Values from experiment

Experiment gives Hf (alpha, hcp, 298 K) a heat capacity of 26.1 J/(mol K).

Experiment gives Fe (Im-3m, α, bcc) a heat capacity of 24.5 J/(mol K).

Experiments find that CaSO4(H2O)0.5 (298 K) has a heat capacity of 119 J/(mol K).

Experiment gives ZrC (298 K) a heat capacity of 37.9 J/(mol K).

Experiments find that PbTe has a heat capacity of 50.6 J/(mol K).

Experiments find that C (Fd-3m, diamond, 298 K) has a heat capacity of 6.113 J/(mol K).

Experiment gives AgCl (300 K) a heat capacity of 51.6 J/(mol K).

Experiments find that CuCl (F-43m, sphalerite) has a heat capacity of 48.6 J/(mol K).